Values from experiment

composition	birefringence (experimental)
NaAlSi2O6 (at 589 nm, jadeite)	0.02
CaMn(CO3)2 (at 589 nm, kutnahorite)	0.19
(NH4)2Mn(SO4)2(H2O)6 (at 589 nm, monoclinic Tutton's salt)	0.0112
TiO2 (P42/mnm, at 650 nm, rutile)	0.279
Al2O3 (R-3c, at 1.9986e+06 nm, sapphire, at 150 GHz)	0.33886
KAlSi3O8 (at 589 nm, microcline)	0.01
MgF2 (at 589 nm, sellaite)	0.012
HfF4 (at 589 nm)	0.04
Al2O3 (R-3c, at 599585 nm, α (sapphire), at 0.5 THz)	0.37
SiO2 (quartz, brown (smoky) quartz variety)	0.009
Al(OH)3 (P21/c, at 589 nm, gibbsite)	0.021
LiAlSi2O6 (spodumene, natural gem material)	0.015